PrSi2 is a metallic conductor, and has no gap. PrOs4As12 has no gap: it is a metal.